Reported measurements

[measured] V3Ga0.5Sn0.5 (Pm-3n, A15): superconducting temperature = 5.6 K
[measured] Pr1.82Ce0.18CuO4 (electron-doped, slightly oxygen-deficient (O4-delta, delta unspecified)): superconducting temperature = 11 K
[measured] Mo2C (β, L'3): superconducting temperature = 2.8 K
[measured] ZrIr2 (Laves): superconducting temperature = 4.1 K
[measured] La (α, zero field, approximate): superconducting temperature = 5 K
[measured] Nb3In (Pm-3n, A15): superconducting temperature = 8 K
[measured] Ga (orthorhombic): superconducting temperature = 1.1 K
[measured] YBa2Cu3O7 (approximate plateau value for oxygen deficiency 0.0 to 0.1): superconducting temperature = 90 K
[measured] Sn (white): superconducting temperature = 3.7 K
[measured] CeCu2Si2: superconducting temperature = 0.62 K
[measured] Pb (polycrystal, transition midpoint, zero field): superconducting temperature = 7.2 K
[measured] HoBa2Cu3O7 (orthorhombic YBa2Cu3O7 type, zero resistance, oxygen content 7-y): superconducting temperature = 92 K
[measured] Cr0.85Ir0.15 (Pm-3n, A15): superconducting temperature = 0.77 K
[measured] La1.8Ba0.2CuO4 (K2NiF4 type): superconducting temperature = 35 K
[measured] SiV3 (Pm-3n, A15, with 0.25% Fe, Mn): superconducting temperature = 17 K
[measured] Bi2Sr2CaCu2O8 (film, 2212, resistive onset, c-axis oriented CVD film on MgO, weak 2201 impurity): superconducting temperature = 90 K